Experimental results

W (total, at twice the Debye temperature) | measured | thermal conductivity 144 W/(m K)